Values from experiment

Measurements on CdSnP2 (chalcopyrite) yield a microindentation hardness of 5 GPa.
By experiment, one obtains for Cu2CdSnTe4 (monoclinic, 300 K) a microindentation hardness of 2.1 GPa.
By experiment, one obtains for ZrO2 a microindentation hardness of 11 GPa.
Measurements on CoB (load 1 N, 298 K) yield a microindentation hardness of 23 GPa.
Measurements on WB4 (load 0.5 N, 298 K) yield a microindentation hardness of 39 GPa.
By experiment, one obtains for WC a microindentation hardness of 21 GPa.
Measurements on Fe2B (film, Hμ50 load, boronized diffusion layer on C45 steel) yield a microindentation hardness of 15 GPa.